Values from experiment

| formula | melting point [K], measured |
|---|---|
| KNO3 | 612 |
| Fe (triple point) | 1810 |
| H2 (solid) | 14 |
| H2SO4(H2O) (monoclinic) | 282 |
| CsCl (cubic) | 918 |
| HgI2 (β (yellow, monoclinic)) | 530 |
| La2Zr2O7 (pyrochlore) | 2570 |
| H2 (solid, approximate, molecular solid at ambient pressure) | 14 |
| WOCl4 (tetragonal) | 484 |
| RbCl | 988 |
| VOCl3 | 194 |
| Na2SO4 | 1160 |
| HfC (approximate) | 4200 |
| Ar (Fm-3m, fcc) | 84 |
| Ag2S (I) | 1120 |
| SeF4 | 264 |
| GdTe (cubic, column does not distinguish melting from decomposition) | 2140 |
| Th | 2020 |
| FeB | 1920 |
| Tb | 1640 |
| Eu2(WO4)3 | 1440 |
| CoSb3 (incongruent, peritectic decomposition) | 1130 |
| Al | 932 |
| GeSb4Te7 (incongruent) | 878 |